Laboratory data

formula	heat capacity (lab-measured) [J/(mol K)]
V (powder, 99.8% V, vacuum annealed, 298.16 K)	24.98
Ge	21.9
Rh (293 K)	25.8
ZnTe	46.44
LiF (Fm-3m)	40.6
Ni (300 K)	25.8
CdTe (F-43m, 298.15 K)	49.89
Ti (purity above 99%, 296 K)	26
Be (at STP)	16.45
Ni (polycrystal)	27
Ni (99.98% Ni commercial grade)	27.1
Pb (Fm-3m, fcc, 293 K)	26.7